| compound | heat of adsorption [eV], experimental |
|---|---|
| Ni ((111) face, binding energy relative to free H atom, for H) | 2.7 |
| NaCl ((100) face, single adatom, from nucleation-model analysis, for Pd) | 0.78 |
| W ((100) face, single adatom binding energy, derived from desorption field relative to W adatom, for Os) | 8 |
| Ni ((111) face, binding energy relative to free H atom, for H) | 2.7 |
| Ni (binding energy per adsorbed atom, for S) | 4.5 |
| W (neutral atom desorption, low coverage, polycrystalline filament, for Na, 1300 to 1450 K) | 2.7 |
| W ((110) face, initial adsorption energy, for K) | 2.9 |
| Mo (polycrystal, mean desorption energy from Arrhenius fit of surface lifetime, per adatom, for Cl, 1350 to 1830 K) | 4.1 |
| W ((110) face, initial adsorption energy, for Cs) | 3.1 |
| Ge (approximate, chemisorbed oxygen, for O2) | 5.3 |
| W ((110) face, assuming monolayer capacity N1 = 2e14, for Xe) | 0.5 |
| W ((110) face, low coverage, for Sc) | 4.8 |
| W (strong chemisorption, low coverage, for Sr) | 3.7 |
| Mn2O3 (powder, from temperature dependence of Langmuir adsorption constants, for N2O, 273 to 353 K) | 0.22 |